Values from experiment

- Cu0.5Fe1.5SnS4 (Fd-3m, spinel): unit cell (experimental) a = 10.33 Å
- NaAlSi3O8 (low-temperature triclinic albite, natural sample): unit cell (experimental) c = 7.154 Å
- GdAs: unit cell (experimental) a = 5.854 Å
- Na7.13Ag0.87Ge4Se10 (monoclinic): unit cell (experimental) a = 8.103 Å, b = 20.155 Å, c = 13.966 Å
- Cu26Ta2Ge6S32 (ceramic, cubic, hot-pressed at 750 C): unit cell (experimental) a = 10.688 Å
- YF3 (hexagonal high-temperature YF3 type, high-temperature modification, tentative hexagonal cell): unit cell (experimental) a = 7.13 Å, c = 8.45 Å
- MgAl2O4 (Fd-3m, spinel, inversion 0.00): unit cell (experimental) a = 8.081 Å
- Sr(NO3)2 (Pa-3, 293 K): unit cell (experimental) a = 7.78 Å
- Cu((UO2)(PO4))2(H2O)12 (P4/nnc, torbernite): unit cell (experimental) a = 7.027 Å, c = 20.807 Å
- Rb0.3MoO3: unit cell (experimental) a = 16.361 Å, b = 7.555 Å, c = 10.094 Å
- HgAl12O19 (P63/mmc): unit cell (experimental) a = 5.58 Å, c = 22.68 Å
- KH2AsO4 (I-42d, tetragonal, 327 K): unit cell (experimental) a = 7.634 Å, c = 7.17 Å
- Cu3As (I-43d, domeykite): unit cell (experimental) a = 9.592 Å
- Bi2Mn4O10: unit cell (experimental) a = 7.54 Å
- YOs1.1Sn3.1 (cubic, approximate composition): unit cell (experimental) a = 13.801 Å
- Cu2SiTe3 (cubic, possibly tetragonal): unit cell (experimental) a = 5.93 Å
- WP2 (β, MoP2 type): unit cell (experimental) a = 3.166 Å, b = 11.161 Å, c = 4.973 Å
- La2Co14BH3.8 (P42/mnm, tetragonal, 298 K): unit cell (experimental) a = 8.86 Å, c = 12.19 Å
- Nd6Ge2.5S14 (hexagonal, Dy6Ge2.5S14 type): unit cell (experimental) a = 10.05 Å, c = 5.82 Å
- K10Zn4Ge4S17 (cubic): unit cell (experimental) a = 9.817 Å
- PbNb2O6 (orthorhombic, true cell, setting Bb21m): unit cell (experimental) a = 35.293 Å, b = 17.943 Å, c = 7.747 Å
- Ni50Mn40Sn5Co5 (polycrystal, 4O orthorhombic martensite, melt-spun ribbon, 298 K): unit cell (experimental) a = 8.828 Å, b = 5.817 Å, c = 4.274 Å
- KMg3AlSi3O10F2 (fluor-phlogopite, 1M mica): unit cell (experimental) a = 5.299 Å, b = 9.188 Å, c = 10.135 Å
- Li1.02Mn0.50Ni0.48O2 (R-3m, powder, layered R-3m, regular cooled in 2% O2): unit cell (experimental) a = 2.889 Å, c = 14.296 Å
- AlNd3N (Pm-3m, cubic antiperovskite): unit cell (experimental) a = 4.91 Å
- Eu2Rh5B4: unit cell (experimental) a = 5.492 Å, b = 9.914 Å, c = 11.237 Å
- Ca3Fe2Si3O12 (andradite, synthetic end member): unit cell (experimental) a = 12.048 Å
- CuGaSe2 (F-43m, film, sphalerite, cubic sphalerite subcell, spray pyrolysis): unit cell (experimental) a = 5.6 Å
- Y2O2Bi (film, epitaxial on CaF2 (001)): unit cell (experimental) a = 3.88 Å, c = 13.129 Å
- Hg2SnSe4 (I-4, thiogallate (defect chalcopyrite)): unit cell (experimental) c = 11.55 Å
- SrUF6 (LaF3 type): unit cell (experimental) a = 4.103 Å, c = 7.29 Å
- Ca (P63/mmc, β, hcp (A3)): unit cell (experimental) a = 3.97 Å, c = 6.5 Å